LiF (150 K) was studied experimentally, and its thermal conductivity equals 42 W/(m K).

As measured, Al (99.99%, 100 K) is found to have a thermal conductivity of 300 W/(m K).